Values from experiment

GaN (averaged effective mass) | lab-measured | electron mass 0.19 m_e
CdS (wurtzite, zincblende, 300 K) | lab-measured | electron mass 0.21 m_e
InP (1.1e+16 carriers per cm³, n-type) | lab-measured | electron mass 0.073 m_e
Si (4 K) | lab-measured | electron mass 1.1 m_e
Si (transverse, 300 K) | lab-measured | electron mass 0.19 m_e
Bi2Te3 (R-3m, 5e+18 carriers per cm³, density-of-states, from transport) | lab-measured | electron mass 0.32 m_e
SiC (3C, density-of-states, all valleys) | lab-measured | electron mass 0.73 m_e
Bi0.923Sb0.077 (1e+14 carriers per cm³, cyclotron mass at Fermi level, L-point ellipsoid axis, along C3) | lab-measured | electron mass 0.007 m_e
Cd2SnO4 (film, degenerate n-type, highest value among samples) | lab-measured | electron mass 0.25 m_e
AlSb (F-43m, zincblende) | lab-measured | electron mass 0.4 m_e
Si (conductivity (optical) mass, heavily P-doped n-type) | lab-measured | electron mass 0.3 m_e
GaP (single averaged value, three minima) | lab-measured | electron mass 0.58 m_e